Values from experiment

| formula | cohesive energy [kcal/mol], measured |
|---|---|
| ZnF2 | 244.8 |
| Lu (sublimation enthalpy at 298 K, 298 K) | 102.2 |
| Zr (0 K) | 145.7 |
| Sr (Fm-3m, fcc, atomization enthalpy at 298 K, 298 K) | 39 |
| ZnS | 145.8 |
| Au (heat of sublimation, 298 K) | 82.3 |
| Re (enthalpy of formation of gaseous atoms, 298 K) | 189 |
| As (enthalpy of atomisation at 298 K, 298.15 K) | 72.12 |
| Rh (Fm-3m, ccp, enthalpy of atomization, 298 K) | 138 |
| Al (fcc, heat of atomization at 25 C, 298 K) | 77.5 |
| In (0 K) | 59 |
| B (heat of atomisation) | 135 |
| PbF2 (experimental atomization energy per formula unit) | 244.2 |
| La (heat of atomization at 25 C, 298 K) | 103 |
| Li (Im-3m, bcc, heat of atomization at 0 K, 0 K) | 38.44 |
| W | 202 |
| Ag (heat of sublimation, approximate) | 68 |
| Na (heat of sublimation of the metal, 298 K) | 25.9 |
| Na (heat of evaporation of the metal to atoms, as used in Born-Haber cycle) | 25.98 |
| Au (fcc, sublimation heat at 0 K, 0 K) | 91 |
| Rb (heat of sublimation, 0 K) | 20.5 |
| Tl (heat of atomization at 25 C, 298 K) | 43 |
| V (sublimation enthalpy to monatomic gas at 298 K, 298 K) | 122.75 |
| Na (sublimation to monatomic vapour, 298 K) | 25.9 |
| HfB2 (derived from formation enthalpy at 298 K) | 494 |
| GaN | 204.8 |
| Ru (enthalpy of atomisation at 298 K, 298 K) | 155.5 |
| Nb (heat of formation of gaseous atoms) | 172 |
| LiF | 216 |
| CeAs (six-coordinate structure) | 247 |
| Nb (heat of atomisation) | 173 |
| Sr (sublimation energy, 0 K) | 39 |